Measurements on Cu2GeS3 (tetragonal, zincblende-like subcell, half the doubled c axis) yield a unit cell of c = 5.216 Å. By experiment, one obtains for NdFe10SiC0.5 (I41/amd, BaCd11 type) a unit cell of a = 10.083 Å, c = 6.528 Å. By experiment, one obtains for K2RhF6 (powder, hexagonal) a unit cell of a = 5.73 Å, c = 4.64 Å. Measurements on AlP (F-43m, zincblende) yield a unit cell of a = 5.44 Å.